For CoGe2, the band gap is zero. LaCoGe3 is a metal, with no band gap.